Experimental results

- Ca3Al2Si3O12 (adiabatic bulk modulus, 298 K): pressure derivative of the bulk modulus (experimental) 4.3